[experimental] SbBr3: melting point = 97 °C
[experimental] Cs: melting point = 27 °C
[experimental] Cu2S: melting point = 1140 °C
[experimental] YS (cubic): melting point = 2060 °C
[experimental] (PNF2)4 (P21/c, monoclinic): melting point = 30.4 °C
[experimental] Ca2Fe2O5: melting point = 1440 °C
[experimental] Se (gray hexagonal): melting point = 217 °C
[experimental] GaTlSiS4 (orthorhombic): melting point = 815 °C
[experimental] ZnBr2(H2O)2: melting point = 37 °C
[experimental] TiBe2 (approximate): melting point = 1427 °C
[experimental] TiS (incongruent (peritectic)): melting point = 1780 °C
[experimental] Rh (Fm-3m, fcc): melting point = 1963 °C
[experimental] Sm: melting point = 1075 °C
[experimental] LaSbTe3 (incongruent): melting point = 650 °C
[experimental] ReO3F: melting point = 147 °C
[experimental] NH4I(NH3)3: melting point = -8 °C